MgF2 (uncoated optical substrate) | measured | hardness 7.2 GPa
Ti2AlN | measured | hardness 4.3 GPa
Ti0.39Zr0.61B2 (film) | measured | hardness 46 GPa
ZrN (Fm-3m, NaCl type, indentation) | measured | hardness 17 GPa
BaFe12O19 (M-type hexaferrite) | measured | hardness 5.9 GPa